Reported measurements

formula, source, unit cell
Mn2GeO4 (δ (Sr2PbO4 type)), measured, "a = 5.262 Å, b = 9.274 Å, c = 2.954 Å"
RbDyP2O7 (NaFeP2O7 (I) type), measured, "a = 7.7 Å, b = 11.001 Å, c = 8.676 Å"
"Co(OH)1.2(SO4)0.4 (P-3m1, C6 type, subcell, few superstructure lines)", measured, "a = 3.13 Å, c = 7 Å"
BaFeF4 (orthorhombic), measured, "b = 14.837 Å, c = 5.829 Å"
Gd2Mg3Zn3 (cubic), measured, a = 6.857 Å
La0.65Nd0.35Ni3.55Co0.75Mn0.4Al0.3, measured, "a = 5.032 Å, c = 4.021 Å"
EuS, measured, a = 5.96 Å
Sr2PbO4 (powder), measured, "a = 6.159 Å, b = 10.078 Å, c = 3.502 Å"
Be3P2, measured, a = 10.1 Å
"(LaS)1.14NbS2 (misfit layer, LaS sublattice of misfit compound)", measured, "a = 5.828 Å, b = 5.799 Å, c = 11.512 Å"
"H2O (I41/amd, ice VIII, 110 K)", measured, "a = 4.8 Å, c = 6.99 Å"
RbTiOAsO4, measured, a = 13.257 Å